Q: What diffusion prefactor D0 has been measured for SiO2 (amorphous, B2O3 vapor source, N2+O2 ambient, for B)?
A: 7.23e-06 cm²/s.

Task: give the experimental result for Fe0.9669Cr0.0331 (polycrystal, for Cr, 1223 to 1473 K).
Answer: diffusion prefactor D0 0.35 cm²/s

Q: What diffusion prefactor D0 has been measured for Fe0.816Mn0.184 (for Fe, 1263 to 1513 K)?
A: 0.64 cm²/s.

Q: What diffusion prefactor D0 has been measured for Fe (Fm-3m, γ, self-diffusion, high-purity, for Fe)?
A: 0.18 cm²/s.

Task: give the experimental result for Zr0.987Nb0.013 (for Zr, 1173 to 1473 K).
Answer: diffusion prefactor D0 0.0003 cm²/s

Q: What diffusion prefactor D0 has been measured for Si (interstitial, for Ag, 1297 to 1598 K)?
A: 6e-05 cm²/s.

Q: What diffusion prefactor D0 has been measured for Mo0.05Pd0.95 (chemical interdiffusion, for Mo, 1273 to 1873 K)?
A: 0.14 cm²/s.

Q: What diffusion prefactor D0 has been measured for Zr0.84Al0.16 (interdiffusion, for Al, 1433 to 1573 K)?
A: 0.08 cm²/s.